Experimental results

compound & method & bulk modulus [GPa] \\
\hline
Al5SiO9.5 (Pbam, mullite, isotropic average) & experiment & 173.6 \\
Al (isothermal, 83 K) & experiment & 79.294 \\
Ca3Al2Si3O12 (grossular, 298 K) & experiment & 172 \\
Na (288 K) & experiment & 6.445 \\
Ce (Fm-3m, γ) & experiment & 21 \\
Ta (Im-3m, bcc, adiabatic, 300 K) & experiment & 196 \\
KBr & experiment & 14.7 \\
NaCl (Fm-3m, rock salt, isothermal, converted from adiabatic, 295 K) & experiment & 23.72 \\